{"formula": "TaS2 (beta, Cd(OH)Cl type)", "source": "experimental", "unit cell": "a = 3.32 Å"}
{"formula": "CrSi2 (P6422, C40)", "source": "experimental", "unit cell": "a = 4.43 Å, c = 6.37 Å"}